compound	heat of fusion (measured) [kJ/mol]
MoO3 (orthorhombic)	49
Rb (Im-3m, bcc)	2.2
V (bcc)	23
CeAl2	82
TlI	15
HfCl4	75
NbO	84
H2O (ice)	6
WF6	4.1
Mg	8.9
SrBr2 (β)	10
Pb0.125Tl0.875 (γ)	5.2
LiCl (880 K)	20
OsO4 (monoclinic)	14
H3PO4	13
Ni	18
InF3	64